{"formula": "(NH4)2CuCl3 (Cmmm)", "source": "experimental", "density [g/cm³]": 2.1}
{"formula": "Th(PO3)4 (289.6 K)", "source": "experimental", "density [g/cm³]": 4.1}
{"formula": "Ca (Fm-3m, α, fcc, 293 K)", "source": "experimental", "density [g/cm³]": 1.5}
{"formula": "Si3N4 (P63/m, powder, β, X-ray density)", "source": "experimental", "density [g/cm³]": 3.2}
{"formula": "Pd7Se4 (annealed at 405 C)", "source": "experimental", "density [g/cm³]": 9.4}
{"formula": "Ca(OH)2 (printed as relative density)", "source": "experimental", "density [g/cm³]": 2.2}
{"formula": "TiO2 (I41/amd, anatase, theoretical density)", "source": "experimental", "density [g/cm³]": 3.9}
{"formula": "Ba0.2Sr0.8TiO3 (Pm-3m, ceramic, cubic perovskite, X-ray (theoretical) density from measured unit cell volume)", "source": "experimental", "density [g/cm³]": 5.3}
{"formula": "CrSe", "source": "experimental", "density [g/cm³]": 6.1}
{"formula": "PuSi2 (body-centred tetragonal)", "source": "experimental", "density [g/cm³]": 9.1}
{"formula": "CaMgSi2O6 (diopside, initial bulk density of shock-wave sample)", "source": "experimental", "density [g/cm³]": 3.3}
{"formula": "Ca3(B3O3(OH)6)2(H2O)2 (C2/c, nifontovite, X-ray density)", "source": "experimental", "density [g/cm³]": 2.4}
{"formula": "HfB2 (ceramic, listed as bulk density)", "source": "experimental", "density [g/cm³]": 11}
{"formula": "BaTiO3 (powder, annealed commercial powder)", "source": "experimental", "density [g/cm³]": 6}
{"formula": "BaSO4 (α, rhombic, 288 K)", "source": "experimental", "density [g/cm³]": 4.5}
{"formula": "Ni2AlTi (Fm-3m, DO3)", "source": "experimental", "density [g/cm³]": 6.4}
{"formula": "Cu5Se4 (athabascaite, calculated from X-ray cell)", "source": "experimental", "density [g/cm³]": 6.6}
{"formula": "MgCO3 (magnesite, approximate specific gravity of mineral, 298 K)", "source": "experimental", "density [g/cm³]": 3}
{"formula": "Cu0.9Zn0.1Fe2O4 (powder, tetragonal spinel, 298 K)", "source": "experimental", "density [g/cm³]": 5.4}
{"formula": "Nb2N (hexagonal)", "source": "experimental", "density [g/cm³]": 8.3}
{"formula": "Se (crystalline, 298 K)", "source": "experimental", "density [g/cm³]": 4.8}
{"formula": "CeO2 (cerianite)", "source": "experimental", "density [g/cm³]": 7.1}
{"formula": "FeS (troilite, at STP)", "source": "experimental", "density [g/cm³]": 4.8}
{"formula": "As", "source": "experimental", "density [g/cm³]": 5.7}